In the laboratory, NaI (at 750 nm) shows a refractive index of 1.8.
According to lab measurements, KAl3Si3O10(OH)2 (at 589 nm, muscovite, least principal value, 293 K) has a refractive index of 1.6.
According to lab measurements, Si (293 K) has a refractive index of 3.4.
In the laboratory, BeO (long-wavelength electronic limit n_inf, extrapolated, in the basal plane) shows a refractive index of 1.7.
According to lab measurements, Ta2O5 (film, at 1000 nm) has a refractive index of 2.1.
According to lab measurements, BaTiO3 (average over directions) has a refractive index of 2.4.
According to lab measurements, K2FeCl4(H2O)2 (at 589 nm, douglasite, in the basal plane) has a refractive index of 1.5.
According to lab measurements, Ba2NaNb5O15 (at 457.9 nm, orthorhombic, greatest principal value, 298 K) has a refractive index of 2.4.
According to lab measurements, SiO2 (at 627.8 nm, quartz, absolute index (relative to vacuum), in the basal plane, 133 K) has a refractive index of 1.5.
According to lab measurements, As2S3 (amorphous, at 500 nm, 298 K) has a refractive index of 2.7.
According to lab measurements, Na3Fe(SO4)3(H2O)3 (at 589 nm, greatest principal value) has a refractive index of 1.6.
According to lab measurements, KAl2BSi3O10(OH)2 (at 589 nm, boromuscovite, natural, mixed 1M and 2M1 polytypes, middle principal value) has a refractive index of 1.6.